Values from experiment

Q: What thermal conductivity has been measured for ZrB2 (ceramic, >97% dense, about 99.1 at% pure, 473 K)?
A: 105 W/(m K).